| formula | electronic permittivity, experimental |
|---|---|
| GaSe (along c) | 5.76 |
| Te (trigonal, in the basal plane) | 22.9 |
| CaSO4(H2O)2 (gypsum, optical frequencies, along b) | 2.32 |
| EuSe (Fm-3m, cubic) | 5.35 |
| InAs (300 K) | 11.8 |
| Ge (square of refractive index) | 16.73 |
| CoO (295 K) | 5.3 |
| LiCl (4 K) | 2.78 |
| AgBr (square of refractive index) | 4.6 |
| Ce2S3 (polycrystal, square of refractive index, 1 to 13 um) | 6.25 |
| NaI (Fm-3m, rock salt) | 3.1 |
| KAlSi3O8 (orthoclase, var. adularia, at optical frequencies, along b) | 2.33 |
| InSb (160 K) | 15.3 |
| CdTe (F-43m, zincblende) | 7.18 |
| RbCl (squared refractive index extrapolated from visible to infinite wavelength) | 2.18 |
| PbTe (Fm-3m, NaCl type, from magnetoplasma fit, n-type, 4.2 K) | 34 |
| GaP (F-43m, zincblende, 300 K) | 9.11 |
| ZnTe | 7.4 |
| InSb (F-43m, zinc blende, 300 K) | 15.7 |
| RbI | 2.62 |
| Te (trigonal, along c) | 39.5 |
| CaTiO3 (from n squared) | 6 |
| BaSnO3 (Pm-3m, cubic perovskite, flux-grown, 298 K) | 3.3 |
| LiCl (square of refractive index) | 2.8 |
| MoO3 | 5.31 |
| NaI (Fm-3m, NaCl type) | 2.91 |
| SrLaAlO4 (I4/mmm, tetragonal, along c) | 4.2 |
| In2O3 (film, doped with 0.5 at% Eu, sprayed film) | 3.974 |
| RbI (at 5 K or lower, 5 K) | 2.61 |
| Na0.99Ca0.01Al1.01Si2.99O8 (albite, at optical frequencies, natural mineral) | 2.34 |
| CuAl0.5Ga0.5Se2 (from reflectivity at 3000-4000 cm-1, along c) | 5.44 |
| GaSb (F-43m, zincblende) | 14 |